## NaCl (Fm-3m, halite, 298 K)
Measured results
thermal conductivity: 6 W/(m K)